Values from experiment

composition, source, Curie temperature [K]
Y2BiFe5O12, measured, 591
Fe1.5Mn1.5Si, measured, 157
MnFe2O4 (inverse spinel), measured, 573
La0.7Sr0.3MnO3, measured, 366.74